Laboratory data

Al (Fm-3m, fcc, 273 to 373 K) by measurement -> thermal conductivity 238 W/(m K)
Cu (commercially pure wrought copper, C10100-C10300, 293 K) by measurement -> thermal conductivity 391.1 W/(m K)
SiC by measurement -> thermal conductivity 190 W/(m K)
Sn (293 K) by measurement -> thermal conductivity 59.9 W/(m K)